Measured properties

- CsBr (Tl-activated scintillator): density (experimental) 4.44 g/cm³
- Cu (native copper): density (experimental) 8.95 g/cm³
- MoO3 (molybdite, orthorhombic, 294 K): density (experimental) 4.692 g/cm³
- PBr3 (Pnma, from unit cell): density (experimental) 3.47 g/cm³
- Al (fcc): density (experimental) 2.697 g/cm³
- Ca11O2(SiO4)4S (jasmundite, X-ray density): density (experimental) 3.01 g/cm³
- MgB6O10(H2O)5 (aksaite): density (experimental) 1.99 g/cm³
- Mg2FeO2(BO3) (Pbam, ludwigite, specific gravity): density (experimental) 3.8 g/cm³
- Al2SiO5 (kyanite): density (experimental) 3.6 g/cm³
- Pa2O5 (cubic, fluorite-related): density (experimental) 11.14 g/cm³
- CuCr2O7(H2O)2 (triclinic, 291 K): density (experimental) 2.286 g/cm³
- W2B: density (experimental) 17.13 g/cm³